- CoCl2 (R-3m, CdCl2 type): Néel temperature (lab-measured) 25 K
- GdPd2Si (Pnma, Fe3C type): Néel temperature (lab-measured) 13.5 K
- Ho: Néel temperature (lab-measured) 132 K
- Rb2MnBr4(H2O)2: Néel temperature (lab-measured) 3.33 K
- FeTiO3 (R-3, ilmenite, pure synthetic): Néel temperature (lab-measured) 55 K
- Mn0.16Fe0.84Ge (P213, B20, helimagnetic ordering): Néel temperature (lab-measured) 220 K
- Dy (P63/mmc, hcp, helical antiferromagnetic order between 85 and 179 K): Néel temperature (lab-measured) 179 K
- FeCl3: Néel temperature (lab-measured) 10 K
- CeRh2Ge2: Néel temperature (lab-measured) 15 K
- GdBa2Cu3O7 (Gd sublattice ordering, oxygen slightly deficient): Néel temperature (lab-measured) 2.22 K
- PrCrO3 (orthorhombic perovskite): Néel temperature (lab-measured) 239 K
- Ce7Ni3: Néel temperature (lab-measured) 1.8 K
- Mn2O3 (Ia-3, α, bixbyite): Néel temperature (lab-measured) 79 K
- Tb0.96La0.04 (polycrystal, paramagnetic to helical): Néel temperature (lab-measured) 208 K
- ScMnO3 (P63cm, hexagonal): Néel temperature (lab-measured) 130 K
- La2CuO4 (powder, orthorhombic, onset, heat-treated 950 C, oxygen-deficient): Néel temperature (lab-measured) 290 K